Values from experiment

Pb5SbAsS8 (P21/m, geocronite) was studied experimentally, and its density equals 6.4 g/cm³.
As measured, B6O is found to have a density of 2.601 g/cm³.
Co(NH3)6Cl3 (given as specific gravity) was studied experimentally, and its density equals 1.7016 g/cm³.
As measured, BaCO3 (witherite, 299 K) is found to have a density of 4.308 g/cm³.
AuIn2 (cubic) was studied experimentally, and its density equals 10.3 g/cm³.
As measured, AgTmTe2 (tetragonal, AgGdTe2 type) is found to have a density of 7.78 g/cm³.
P4N4F8 (cyclic tetramer) was studied experimentally, and its density equals 2.239 g/cm³.
BaSO4 (powder, barite, pigment, printed as specific gravity) was studied experimentally, and its density equals 4.4 g/cm³.
As measured, Eu (Im-3m, bcc, 298 K) is found to have a density of 5.2484 g/cm³.
Ca2B5O8(OH)2Cl (P1, parahilgardite) was studied experimentally, and its density equals 2.71 g/cm³.
KCo(Au(CN)2)3 (P312, trigonal) was studied experimentally, and its density equals 4.48 g/cm³.
As measured, Cu2S (chalcocite, orthorhombic, specific gravity of mineral) is found to have a density of 5.7 g/cm³.
As measured, In4Sn3O12 (rhombohedral, calculated X-ray density) is found to have a density of 7.303 g/cm³.
As measured, KCl (Fm-3m, halite, from X-ray cell) is found to have a density of 1.989 g/cm³.
As measured, Ca0.24Na0.76Al1.24Si2.76O8 (plagioclase feldspar, natural mineral) is found to have a density of 2.64 g/cm³.
Ca0.9Li0.13Ge1.97 (P63mc, stacking variant of CaSi2 type, X-ray density) was studied experimentally, and its density equals 4.25 g/cm³.